## Mn3Pt (Pm-3m, cubic, noncollinear below 365 K)
Measured results
magnetic order: antiferromagnetic

## LaMnAsO (checkerboard type)
Measured results
magnetic order: antiferromagnetic

## Nd0.65Y0.35MnO3 (A-type, Mn spins along b)
Measured results
magnetic order: antiferromagnetic

## Fe78Mn22 (P63/mmc, ε (hcp))
Measured results
magnetic order: antiferromagnetic

## RbO2 (very probable)
Measured results
magnetic order: antiferromagnetic

## Ru2FeSi (Heusler, L21/B2, cone spiral structure)
Measured results
magnetic order: antiferromagnetic

## HoB2C2 (coexists with antiferroquadrupolar order)
Measured results
magnetic order: antiferromagnetic

## LaFe11.6Si1.4
Measured results
magnetic order: ferromagnetic

## CuMnO2 (crednerite)
Measured results
magnetic order: antiferromagnetic

## SrMnO3 (4H layered hexagonal)
Measured results
magnetic order: antiferromagnetic

## DyMo6S8 (nominal Dy content 1.0 to 1.2)
Measured results
magnetic order: antiferromagnetic

## NaFeF3 (perovskite, G-type, canted, weak ferromagnetism)
Measured results
magnetic order: antiferromagnetic